When Pb3O4 (tetragonal) is measured, the formation enthalpy is -723 kJ/mol.
When NiF2 (rutile) is measured, the formation enthalpy is -652 kJ/mol.